Experimental results

Ti0.919Mo0.081 (polycrystal, β (bcc), annealed, Ti-15Mo by mass%) by measurement -> Young's modulus 78 GPa
Mn (298 K) by measurement -> Young's modulus 196 GPa
C (diamond, indenter tip) by measurement -> Young's modulus 1140 GPa
Ag (fcc) by measurement -> Young's modulus 76 GPa